Researchers measured CuF2 (298 K) and found that its formation enthalpy is -540 kJ/mol.
When NiBr2 (CdI2 type) is measured, the formation enthalpy is -212 kJ/mol.
When CdSe (α, second-law evaluation of vapour pressures, 298.15 K) is measured, the formation enthalpy is -144 kJ/mol.
Researchers measured CaH2 and found that its formation enthalpy is -186 kJ/mol.
Researchers measured Mn3O4 (hausmannite, 298 K) and found that its formation enthalpy is -1390 kJ/mol.
When MgAg is measured, the formation enthalpy is -37 kJ/mol.
Researchers measured TiO2 (anatase) and found that its formation enthalpy is -941 kJ/mol.
When NiH is measured, the formation enthalpy is -4.4 kJ/mol.